| composition | quadrupole splitting [mm/s], measured |
|---|---|
| Fe0.35V2O5 (C2/m, powder, θ, second of two doublets, for Fe, 293 K) | 0.69 |
| Fe3(PO4)2(H2O)8 (vivianite, Fe2+ at M1 site, for Fe) | 2.3 |
| FeCl2 (for Fe, 78 K) | 0.9 |
| FeSi2 (β, site I, 57Co-doped source experiment, local distortion by Co, for Fe) | 0.39 |
| Gd1.85Sr0.15Cu0.99Fe0.01O4 (polycrystal, T', E site (fourfold), for Fe, 295 K) | 1.7 |
| Fe3C (Pnma, cementite (θ), in carburized, quenched and tempered Fe-C alloy, for Fe, 298 K) | 0.01 |
| CsFeF3 (site with larger splitting, for Fe, 298 K) | 1.6 |
| Ca0.6Fe1.4Si2O6 (pyroxene, Fe2+ at M1, 2Fe1Ca neighbours, synthetic, for Fe, 298 K) | 2.7 |
| Fe6(OH)12CO3 (green rust GR1, Fe(III) doublet D3, for Fe, 78 K) | 0.43 |
| NaFe3(SO4)2(OH)6 (jarosite, for Fe) | 1 |
| AgFe2S3 (sternbergite, for Fe, 300 K) | 2.1 |
| FeNb0.6W0.4O4 (Fe3+ doublet, for Fe, 300 K) | 0.51 |
| Fe3Al4(PO4)4(OH)6(H2O)2 (gormanite, Fe2+, Fe site, 77% area, natural mineral, for Fe, 298 K) | 2 |
| Mg0.676Fe0.521Al1.773Ti0.018O4 (Fd-3m, spinel, Fe3+, smaller-area doublet, for Fe, 295 K) | 0.4 |
| Dy2Fe23B3 (16c site, magnetically split, sample listed as amorphous, for Fe, 298 K) | 0.23 |
| Fe1.125Te (interstitial excess Fe2 site, three-site fit, for Fe, 298 K) | 0.23 |
| Mg0.914Fe0.076Al1.999O4 (Fd-3m, spinel, Fe2+, smaller-splitting doublet; quenched from 1000 C, for Fe, 295 K) | 1.2 |
| CuFeO2 (temperature unspecified within 4.2-300 K, for Fe) | 0.66 |
| FeCl2(H2O)2 (low temperature, for Fe) | 2.6 |
| FeOOH (γ (lepidocrocite), for Fe, 298 K) | 0.59 |
| SrFe6Cr6O19 (12k site, paramagnetic, for Fe, 870 K) | 0.77 |
| KAl2(Si3Al)O10(OH)2 (muscovite, Fe3+ impurity on M2 site, for Fe, 298 K) | 0.72 |
| Te85.5Ga13.0Sn1.5 (amorphous, mean of fitted distribution, octahedral Sn site, rapidly quenched, for Sn, 77 K) | 0.61 |
| Fe6(OH)12SO4(H2O)8 (P-3m1, green rust GR2(SO4), Fe(III) site; about 8 H2O, for Fe, 77 K) | 0.44 |
| Pr1.105Fe4B4 (for Fe, 300 K) | 0.58 |
| FeNb0.5W0.5O4 (Fe3+ doublet, two-doublet fit, for Fe, 573 K) | 0.4 |
| ZnS (P63mc, wurtzite, 1-5% Fe impurity, doublet, for Fe, 4.2 K) | 3.2 |
| FeCrO3 (R-3c, polycrystal, corundum, quadrupole shift of magnetic sextet, for Fe, 300 K) | 0.23 |
| FeOOH (for Fe, 298 K) | 0.66 |
| SnS (for Sn) | 1 |
| Fe2O3 (R-3c, hematite, magnetic sextet; natural, in claystone, 6.1 m depth, for Fe) | 0.23 |
| OsP2 (186Os 137.16 keV line, as eQVzz/4 with asymmetry factor, for Os) | 3.7 |